Experimental results

Bi (film, disordered, as deposited at 77 K) by measurement -> work function 4.2 eV